According to lab measurements, CaMgSi2O6 (C2/c, at 589 nm, diopside, mean of the principal indices) has a refractive index of 1.685.
In the laboratory, Li2SO4(H2O) (at 1530 nm, greatest principal value, 298 K) shows a refractive index of 1.4708.